Task: give the experimental result for SiO2 (coesite, 298 K).
Answer: elastic constant C11 161 GPa